| Compound | Gap (eV) |
|---|---|
| Cr2O3 | 3.4 |
| CrSiTe3 | 0.4 |